Experimental results

compound	unit cell (measured)
CaGa2 (P6/mmm, C32)	a = 4.31 Å, c = 4.31 Å
KMgF3 (Pm-3m, parascandolaite)	a = 4.003 Å
Cs3UO2F5 (cubic)	a = 9.869 Å
ErFe11Ti (I4/mmm, ThMn12 type)	a = 8.495 Å, c = 4.795 Å
K3Al2Nb34O64 (R-3)	a = 7.83 Å, c = 70.51 Å
Tl2PtCl6 (Fm-3m, K2PtCl6 type)	a = 9.76 Å
CuInSe2 (chalcopyrite, 298 K)	a = 5.789 Å, c = 11.612 Å
Ca(NH4)3P3O10(H2O)2	a = 6.962 Å, b = 18.824 Å, c = 10.529 Å
Ca(Co0.5Re0.5)O3 (orthorhombic)	a = 5.46 Å, b = 7.71 Å, c = 5.58 Å
Nb2InC	c = 14.37 Å
C (wurtzite)	a = 2.52 Å
Y3Ni0.40Fe4.20Si0.40O12 (Ia-3d, garnet)	a = 12.341 Å
AgZn3 (P63/mmc, A3)	a = 2.823 Å, c = 4.441 Å
Co3C (D0_11)	a = 5.07 Å, b = 6.7 Å, c = 4.53 Å
Cu3TbS3 (P-3, trigonal)	a = 3.89 Å, c = 6.384 Å
AuPb2BiTe2S3 (buckhornite, orthorhombic)	a = 4.092 Å
Be21Co5 (deformed γ-brass type)	a = 7.68 Å
Cs2HfI6 (Fm-3m, K2PtCl6 type)	a = 11.609 Å
Cu2CoSiS4 (tetragonal)	a = 5.269 Å
Mg4Eu (P63/mmc, Mg4Sr type)	c = 28.051 Å
DyI3 (hexagonal)	a = 7.488 Å, c = 20.833 Å
LaAu2In (Im-3m, α-Fe type)	a = 3.56 Å
NdGaO3 (pseudocubic perovskite cell, substrate)	a = 3.862 Å
Rb2MnCl6 (Fm-3m, powder, K2PtCl6 type)	a = 9.838 Å